Values from experiment

In the laboratory, Pr3Ni (for Pr) shows an effective paramagnetic moment of 3.7 μB.
In the laboratory, Ag5Fe3F14 (powder, for Fe) shows an effective paramagnetic moment of 5.56 μB.